Experiment gives HfSiO4 (I41/amd, zircon, 1293 K) a linear thermal expansion coefficient of 3.1 10⁻⁶/K.

Experiments find that Si (300 K) has a linear thermal expansion coefficient of 2.6 10⁻⁶/K.

Experiment gives As2Se3 (amorphous) a linear thermal expansion coefficient of 22 10⁻⁶/K.

Experiments find that BaNdCo1.4Fe0.6O6 (double perovskite, oxygen-deficient (O6-delta), low-temperature range, 298 to 523 K) has a linear thermal expansion coefficient of 18 10⁻⁶/K.

Experiments find that Ag2Al (powder, along c, 700 K) has a linear thermal expansion coefficient of 16 10⁻⁶/K.

Experiments find that Sb (along c, 288 to 298 K) has a linear thermal expansion coefficient of 16 10⁻⁶/K.

Experiments find that MgO (mean value up to 1200 C) has a linear thermal expansion coefficient of 14 10⁻⁶/K.

Experiment gives ThO2 (ceramic, fluorite, 298 K) a linear thermal expansion coefficient of 9.6 10⁻⁶/K.

Experiments find that TaC (fcc) has a linear thermal expansion coefficient of 6.3 10⁻⁶/K.

Experiments find that Mg (P63/mmc, hcp, 293 to 773 K) has a linear thermal expansion coefficient of 30 10⁻⁶/K.

Experiment gives Mo3Si (cubic) a linear thermal expansion coefficient of 7.1 10⁻⁶/K.

Experiments find that ZrC (293 to 1273 K) has a linear thermal expansion coefficient of 6.9 10⁻⁶/K.

Experiment gives Ge (600 K) a linear thermal expansion coefficient of 7.1 10⁻⁶/K.

Experiment gives MoSi2 a linear thermal expansion coefficient of 8.9 10⁻⁶/K.

Experiment gives ZnS (cubic, 273 K) a linear thermal expansion coefficient of 6.1 10⁻⁶/K.

Experiments find that Cr2(MoO4)3 (powder, orthorhombic, Sc2(WO4)3 type, along c, 673 to 973 K) has a linear thermal expansion coefficient of -1.5 10⁻⁶/K.

Experiments find that Y3Al5O12 (Ia-3d, garnet, doped with 1 at% Nd, along [100], 273 to 523 K) has a linear thermal expansion coefficient of 8.2 10⁻⁶/K.

Experiments find that NH4Cl (salammoniac, 298 K) has a linear thermal expansion coefficient of 62 10⁻⁶/K.

Experiment gives Fe3O4 (cubic, 293 to 1073 K) a linear thermal expansion coefficient of 14 10⁻⁶/K.

Experiment gives Na3.5Zr2Si2.5P0.5O12 (NaSICON, along c, 298 to 1273 K) a linear thermal expansion coefficient of 24 10⁻⁶/K.

Experiments find that UAl4 (293 to 773 K) has a linear thermal expansion coefficient of 16 10⁻⁶/K.

Experiment gives Ag2Al (powder, along a, 500 K) a linear thermal expansion coefficient of 17 10⁻⁶/K.

Experiments find that Y3Al5O12 (Ia-3d, ceramic, garnet, 298 to 1273 K) has a linear thermal expansion coefficient of 8 10⁻⁶/K.

Experiments find that Au (film, electroplated, cyanide bath) has a linear thermal expansion coefficient of 14 10⁻⁶/K.